Experimental results

By experiment, one obtains for FeO (2p, for Fe) a core-level binding energy of 709.4 eV.
Measurements on HfO2 (4d5/2, for Hf) yield a core-level binding energy of 215.8 eV.
By experiment, one obtains for Zn (3d, doublet unresolved, for Zn) a core-level binding energy of 10.08 eV.
Measurements on Sm (3p3/2, for Sm) yield a core-level binding energy of 1421 eV.
By experiment, one obtains for TiC (1s, for C) a core-level binding energy of 281.8 eV.
By experiment, one obtains for K3Fe(CN)6 (3p, for Fe) a core-level binding energy of 55 eV.
Measurements on WO3 (film, monoclinic, 4f5/2, nanoneedle film, annealed, for W) yield a core-level binding energy of 37.84 eV.
By experiment, one obtains for LaB6 (1s, for B) a core-level binding energy of 187.9 eV.
By experiment, one obtains for Al2O3 (γ, 2p, for Al) a core-level binding energy of 73.72 eV.
Measurements on CeO2 (O 1s, lattice oxygen, catalyst samples with oxygen vacancies, for O) yield a core-level binding energy of 529.2 eV.
Measurements on In2O3 (film, 3d5/2, approximate, oxide layer in junction, for In) yield a core-level binding energy of 445 eV.
Measurements on CsCl (3p1/2, for Cs) yield a core-level binding energy of 1064.2 eV.
Measurements on CuCl (2p3/2, for Cu) yield a core-level binding energy of 932.6 eV.
Measurements on BiOCl0.5Br0.5 (powder, 3d, higher-energy peak of doublet, nanosheets, for Br) yield a core-level binding energy of 69.5 eV.
Measurements on Gd (4d, 9D7 multiplet component, for Gd) yield a core-level binding energy of 142.6 eV.
Measurements on ZnO (1s, C 1s set at 284.9 eV, for O) yield a core-level binding energy of 530.7 eV.
By experiment, one obtains for Si3N4 (film, N 1s, sub-nm interfacial nitride layer in oxynitride film on Si(001), for N) a core-level binding energy of 398 eV.
Measurements on MnMoO4 (powder, 3d5/2, fresh catalyst, for Mo) yield a core-level binding energy of 232.05 eV.
By experiment, one obtains for Mo0.8Re0.2S2 (3d5/2, Mo adjacent to a Re atom, for Mo) a core-level binding energy of 229.3 eV.
Measurements on Bi (N5 (4d5/2), for Bi) yield a core-level binding energy of 440 eV.
By experiment, one obtains for GaAs (3d, for Ga) a core-level binding energy of 19 eV.
By experiment, one obtains for Hf (4f7/2, for Hf) a core-level binding energy of 14.31 eV.
By experiment, one obtains for Cr (2p3/2, for Cr) a core-level binding energy of 573.9 eV.
By experiment, one obtains for TiO2 (film, O 1s, lattice oxygen component, laser-grown surface oxide on Ti, for O) a core-level binding energy of 530 eV.
By experiment, one obtains for Nd (5p3/2, for Nd) a core-level binding energy of 21.1 eV.
Measurements on Ce2Mo4O15 (3d5/2, approximate, referenced to C 1s = 284.6 eV, for Ce) yield a core-level binding energy of 882 eV.
By experiment, one obtains for Li2SO4 (S 2p, C 1s reference 285 eV, for S) a core-level binding energy of 169.4 eV.
Measurements on LaF3 (3d3/2 main line, relative to vacuum, for La) yield a core-level binding energy of 863.9 eV.
By experiment, one obtains for GeO2 (2p3/2, for Ge) a core-level binding energy of 1221 eV.
By experiment, one obtains for CuO (1s, referenced to C 1s at 285.0 eV, for O) a core-level binding energy of 530.9 eV.
By experiment, one obtains for KCl (3s, charging-corrected, relative to vacuum, for K) a core-level binding energy of 37.7 eV.
By experiment, one obtains for SbSI (powder, 3d3/2, C 1s at 284.5 eV, for I) a core-level binding energy of 630.3 eV.